Measured properties

Task: give the experimental result for Al2O3 (R-3c, α, HK0.1).
Answer: Knoop hardness 20 GPa

Task: give the experimental result for Y2O3.
Answer: Knoop hardness 7.5 GPa